Values from experiment

According to lab measurements, BaF2 (cubic, 370 K) has a thermal conductivity of 10.5 W/(m K).
In the laboratory, U shows a thermal conductivity of 28 W/(m K).
According to lab measurements, SiO2 (amorphous, fused silica, 298 K) has a thermal conductivity of 1.3 W/(m K).
In the laboratory, ZnSnAs2 (F-43m, sphalerite, high-temperature form, 300 K) shows a thermal conductivity of 7.6 W/(m K).
According to lab measurements, UN (1275 K) has a thermal conductivity of 25.1 W/(m K).
According to lab measurements, TlCl has a thermal conductivity of 0.75 W/(m K).
According to lab measurements, Ca0.95Yb0.05F2.05 (Fm-3m, ceramic, fluorite, 300 K) has a thermal conductivity of 3.5 W/(m K).
In the laboratory, Zr (343 K) shows a thermal conductivity of 22.7 W/(m K).
According to lab measurements, Cr (373 K) has a thermal conductivity of 88 W/(m K).
In the laboratory, In0.914Pb0.086 (approximate, composition from weight percent, 77 K) shows a thermal conductivity of 24 W/(m K).
According to lab measurements, GaAs (293 K) has a thermal conductivity of 42 W/(m K).
In the laboratory, TiC (Fm-3m, NaCl type, 293 K) shows a thermal conductivity of 10.5 W/(m K).
In the laboratory, Mo (373 K) shows a thermal conductivity of 118 W/(m K).
According to lab measurements, Be3Al2Si6O18 (beryl, natural aquamarine, along c, 422 K) has a thermal conductivity of 5.4 W/(m K).
According to lab measurements, Fe (298 K) has a thermal conductivity of 80.52 W/(m K).
In the laboratory, Cu0.686Zn0.314 (approximate; composition converted from weight percent, 273 K) shows a thermal conductivity of 110 W/(m K).
In the laboratory, Si3N4 (ceramic, sintered reaction-bonded, Y2O3 and MgO additives, post-sintered 6 h at 1900 C) shows a thermal conductivity of 105 W/(m K).
According to lab measurements, Mn (cubic) has a thermal conductivity of 8.4 W/(m K).
According to lab measurements, MgO has a thermal conductivity of 30 W/(m K).
In the laboratory, Cr (1273 K) shows a thermal conductivity of 62 W/(m K).
According to lab measurements, BeO (ceramic) has a thermal conductivity of 222 W/(m K).
In the laboratory, Bi (room temperature or 0-100 C mean) shows a thermal conductivity of 8.12 W/(m K).
In the laboratory, Zn (473 K) shows a thermal conductivity of 110 W/(m K).
According to lab measurements, C (graphite, pyrolytic graphite, along c, 303 K) has a thermal conductivity of 5.6 W/(m K).
In the laboratory, BN (ceramic, hexagonal, hot-pressed, perpendicular to pressing direction, 1366 K) shows a thermal conductivity of 17.6 W/(m K).
According to lab measurements, MgO (zero porosity, 1273 K) has a thermal conductivity of 7 W/(m K).
According to lab measurements, SiO2 (amorphous, Type III, wet synthetic, 273 to 573 K) has a thermal conductivity of 1.38 W/(m K).
According to lab measurements, PbSe (5.4e+18 carriers per cm³, p-type, carriers at 300 K, 80 K) has a thermal conductivity of 5.2 W/(m K).
According to lab measurements, LiF (typical, depends on purity and specimen size, 0.2 K) has a thermal conductivity of 0.09 W/(m K).
In the laboratory, BaSO4 (baryte, along a) shows a thermal conductivity of 1.8 W/(m K).
According to lab measurements, Zr (573 K) has a thermal conductivity of 20.9 W/(m K).
According to lab measurements, Ni0.1Zn0.9Fe2O4 (ferrite, 100 K) has a thermal conductivity of 3.6 W/(m K).